- NaCl (Fm-3m, rock salt, early data of 1874, recalculated 1884): elastic constant C12 (lab-measured) 12 GPa
- ZnO (P63mc, zincite, 298 K): elastic constant C12 (lab-measured) 120 GPa
- CsBr (573 K): elastic constant C12 (lab-measured) 7.3 GPa
- Mg (adiabatic, 298 K): elastic constant C12 (lab-measured) 26 GPa
- Fe3Si (293 K): elastic constant C12 (lab-measured) 156 GPa
- NaCl (298 K): elastic constant C12 (lab-measured) 13 GPa
- EuS (Fm-3m, cubic, 77 K): elastic constant C12 (lab-measured) 11 GPa
- GaAs (F-43m, zinc blende): elastic constant C12 (lab-measured) 55 GPa